Co (P63/mmc, hcp) by measurement -> saturation magnetisation 1.832 T
Eu2YFe5O12 (300 K) by measurement -> saturation magnetisation 0.149 T
Fe0.596Ge0.404 (amorphous, film, extrapolated to 0 K, 0 K) by measurement -> saturation magnetisation 0.932 T
Y2.9La0.1Fe3.8Ga1.2O12 (film, epitaxial film, nominal composition) by measurement -> saturation magnetisation 0.0068 T
Fe (0 K) by measurement -> saturation magnetisation 2.19 T
Fe (saturation at absolute zero, 0 K) by measurement -> saturation magnetisation 2.202 T
Fe0.879Si0.121 (6.5 wt% Si alloy) by measurement -> saturation magnetisation 1.8 T
BaFe12O19 (P63/mmc, M-type hexaferrite, bulk, flux grown) by measurement -> saturation magnetisation 0.454 T